It takes approximately 0.15 eV to lift an electron across the band gap of barium iridate (BaIrO₃).

Ir₅Th has no band gap: it is a metal.

IrMo₃ has no band gap: it is a metal.

What is the band gap of V₃Ir? It has none, as it is a metal.